compound & method & plasma energy [eV] \\
\hline
Al & experiment & 14.9 \\
Ag (300 K) & experiment & 9.1 \\
Cu & experiment & 7.4 \\
GdP (Fm-3m, rocksalt, interband contribution subtracted, 300 K) & experiment & 1.53 \\
LaB6 (conduction electrons, free-electron part of permittivity zero) & experiment & 4.2 \\
Cu (bulk) & experiment & 9.3 \\
CeS (unscreened, from low-energy Drude fit) & experiment & 4.83 \\
La0.7Ca0.3MnO3 (film, Drude fit, low temperature, ferromagnetic metallic phase, oxygen deficiency about 0) & experiment & 1.6 \\
Al (film, intraband Drude strength, 298 K) & experiment & 13 \\
Na (from optical plasma edge, core polarisation neglected) & experiment & 5.91 \\
Cu (film, about 129 nm film, interband part fitted with Lorentz oscillators) & experiment & 9.1 \\
Ag (Drude plasma energy) & experiment & 9.2 \\
GdP (Fm-3m, rocksalt, free-carrier part, interband transitions subtracted, 298 K) & experiment & 1.53 \\
Cu (film, about 129 nm film, interband part fitted with beta-distributed oscillators) & experiment & 8.6 \\